Experimental results

composition	melting point (experimental) [°C]
LiSrAlF6 (P-31c, trigonal)	766
Y3Al5O12 (garnet)	1965
Nd2Mg3(NO3)12(H2O)24	109
K0.9Ba0.1Ga1.1Ge2.9O8 (C2/m, powder, C2/m feldspar)	1056